Values from experiment

## SiC (P63mc, 4H, undoped, 298 K)
Lab-measured results
breakdown field: 2.2 MV/cm

## KH2PO4 (at 1060 nm, optical breakdown, 30 ps Nd:YAG laser pulses)
Lab-measured results
breakdown field: 22.28 MV/cm

## Ga2O3 (film, β, field-plated bevel-mesa Schottky diode, LPCVD epilayer, field derived from 190 V breakdown)
Lab-measured results
breakdown field: 4.2 MV/cm

## SiC (F-43m, 3C, 298 K)
Lab-measured results
breakdown field: 2.2 MV/cm